- NiCl2(H2O)6: Curie-Weiss temperature (measured) -7 K
- ReCl5 (fit over 90-290 K): Curie-Weiss temperature (measured) -265 K